| formula | elastic constant C44 [GPa], measured |
|---|---|
| La3Ga5SiO14 (P321, langasite) | 53.56 |
| KCl (300 K) | 6.29 |